Measured properties

NiI2 (hexagonal) was studied experimentally, and its melting point equals 797 °C. B was studied experimentally, and its melting point equals 2076 °C. As measured, KAlSiO4 (congruent) is found to have a melting point of 1800 °C. CuCl was studied experimentally, and its melting point equals 436 °C. As measured, Cr2O3 is found to have a melting point of 2260 °C. PtAl (congruent) was studied experimentally, and its melting point equals 1554 °C. As measured, H (solid) is found to have a melting point of -259.04 °C. As measured, S (monoclinic) is found to have a melting point of 119 °C. As measured, BaGeF6 (approximate) is found to have a melting point of 665 °C. Al6Si2O13 (mullite, congruent) was studied experimentally, and its melting point equals 1910 °C. As measured, Pt0.8481Ir0.1519 is found to have a melting point of 1787 °C. As measured, ZnBr2(H2O)2 (congruent, salt hydrate) is found to have a melting point of 37 °C. As measured, TiC is found to have a melting point of 3070 °C. As measured, La2S3 is found to have a melting point of 2110 °C. As measured, CaMoO4 is found to have a melting point of 1520 °C. As measured, Bi2Te3 (hexagonal) is found to have a melting point of 580 °C.